Values from experiment

- Ni ((110) face, for CO): heat of adsorption (measured) 30 kcal/mol
- Rh (film, chemisorption, low coverage, for C2H4, 298 K): heat of adsorption (measured) 50 kcal/mol
- Ni (film, initial heat, evaporated film, for O2): heat of adsorption (measured) 107 kcal/mol
- Ni (film, less sintered evaporated film, initial heat, for O2, 298 K): heat of adsorption (measured) 150 kcal/mol
- Rh (for H2): heat of adsorption (measured) 26 kcal/mol
- C (graphite, graphitized carbon black, initial differential heat, approximate, for isopropanol): heat of adsorption (measured) 7 kcal/mol
- C (powder, graphite, isosteric, zero-coverage limit, graphitized carbon black, for Xe, 297 to 403 K): heat of adsorption (measured) 3.94 kcal/mol
- C (powder, graphite, graphitized thermal carbon black, for acetone, 373 K): heat of adsorption (measured) 8.3 kcal/mol
- Pt (catalyst, differential heat constant with coverage, for H2, 273 to 293 K): heat of adsorption (measured) 16 kcal/mol
- Fe (zero-coverage limit, film or filament, for N2, 298 K): heat of adsorption (measured) 40 kcal/mol
- Pd ((111) face, for NO): heat of adsorption (measured) 31 kcal/mol
- Cu (active catalyst sintered at 200 C to constant value, for H2): heat of adsorption (measured) 9 kcal/mol
- MnCl2 (zero surface coverage, for 4-chloro-1-butene, 343 to 368 K): heat of adsorption (measured) 13.8 kcal/mol
- Ni (metal-atom bond strength, relative to free gas atom, for O): heat of adsorption (measured) 112 kcal/mol
- ZnCr2O4 (spinel, initial heat, fast chemisorption, for O2): heat of adsorption (measured) 42.9 kcal/mol
- Ni ((100) face, low coverage, dissociative adsorption, for H2): heat of adsorption (measured) 23 kcal/mol
- Pt (metal-atom bond strength, relative to free gas atom, for O): heat of adsorption (measured) 84 kcal/mol
- BN (powder, hexagonal, converted to 0 K, heterogeneous surface, for C6H14): heat of adsorption (measured) 12.4 kcal/mol
- Cu2O (initial rapid chemisorption, for C2H4): heat of adsorption (measured) 20 kcal/mol
- W (initial heat of chemisorption, per adsorbed atom, for Cs): heat of adsorption (measured) 64 kcal/mol
- ZnCr2O4 (spinel, initial heat, fast chemisorption, for CO): heat of adsorption (measured) 14.9 kcal/mol
- BN (powder, hexagonal, differential heat, coverage 0.1, for N2, 84 K): heat of adsorption (measured) 2.29 kcal/mol
- C (powder, graphite, isosteric, zero-coverage limit, carbon black graphitized at 3100 C, for Ar, 77.5 to 90.1 K): heat of adsorption (measured) 2.27 kcal/mol
- Pd ((111) face, initial heat, low coverage, for H2): heat of adsorption (measured) 21 kcal/mol